W3Si (Pm-3n, A15) | lab-measured | superconducting temperature 1.2 K
Bi0.26Tl0.74 (Pm-3m, AuCu3 type) | lab-measured | superconducting temperature 4.15 K
Tl0.87Ba1.4La0.6CuO4.61 (polycrystal, after O2 annealing at 350 C) | lab-measured | superconducting temperature 39 K
URhGe (reentrant phase in about 12 T field along b) | lab-measured | superconducting temperature 0.42 K
B4Rh4Th (B4CeCo4 type) | lab-measured | superconducting temperature 4.3 K
CaC6 (highest reported value) | lab-measured | superconducting temperature 11.5 K
TiN0.9 (10% nitrogen deficient) | lab-measured | superconducting temperature 1.7 K
Ag7BF4O8 | lab-measured | superconducting temperature 0.15 K
(V0.931Ni0.069)3Ga (Pm-3n, Cr3Si type) | lab-measured | superconducting temperature 11.9 K
La1.6Sr0.4CaCu2O6 (326 structure, approximate) | lab-measured | superconducting temperature 60 K
Pt0.5W0.5 (A1) | lab-measured | superconducting temperature 1.45 K
Bi2Sr2CaCu2O8 (Bi2212, overdoped) | lab-measured | superconducting temperature 78 K
Gd0.2PbMo6S8 | lab-measured | superconducting temperature 14.3 K
Nb3Ge (Pm-3n, A15, rounded value) | lab-measured | superconducting temperature 22 K
LaRu4Sb12 (Im-3, filled skutterudite, Sb flux grown) | lab-measured | superconducting temperature 3.58 K
Hg (solid) | lab-measured | superconducting temperature 4.152 K
Os0.1Zr0.9 (P63/mmc, A3) | lab-measured | superconducting temperature 5.2 K
TbMo6S8 (hR15) | lab-measured | superconducting temperature 2 K
BaFe2(As0.75P0.25)2 (underdoped) | lab-measured | superconducting temperature 20 K
MgB2 (polycrystal, synthesised at 600 C for 24 h) | lab-measured | superconducting temperature 38.2 K
Hf11Nb33Ta34Ti11Zr11 (Im-3m) | lab-measured | superconducting temperature 7.7 K
La1.84Sr0.16CuO4 (optimal Tc, nominal oxygen content) | lab-measured | superconducting temperature 38 K
NdFeAsO0.7F0.3 | lab-measured | superconducting temperature 47 K
ErBa2Cu3O6.8 (ceramic, midpoint of resistive transition) | lab-measured | superconducting temperature 91.8 K
Bi2Sr2Ca2Cu3O10 (orthorhombic 2223) | lab-measured | superconducting temperature 110 K
Bi2Sr2CaCu2O8 (ceramic, Bi2212, onset, hot-deformed at 895 C, not annealed) | lab-measured | superconducting temperature 94 K
LaC2 (I4/mmm, CaC2 type) | lab-measured | superconducting temperature 1.6 K
Al2La (Fd-3m, C15) | lab-measured | superconducting temperature 3.23 K
Pt2Y (C15) | lab-measured | superconducting temperature 1.7 K
Tl2Ba2CuO6 (2201, approximate) | lab-measured | superconducting temperature 85 K
Tl2Ba2CaCu2O8 (Tl-2212, self-flux grown, nominal oxygen content) | lab-measured | superconducting temperature 114 K
YBa2Cu4O8 (Y-124) | lab-measured | superconducting temperature 81.4 K